Reported measurements

compound, source, core-level binding energy [eV]
"Yb (3d3/2, for Yb)", lab-measured, 1576
"InI3 (3d5/2, for I)", lab-measured, 619.9
"La2O3 (O 1s, average of database entries, for O)", lab-measured, 530
"W (4s1/2, for W)", lab-measured, 595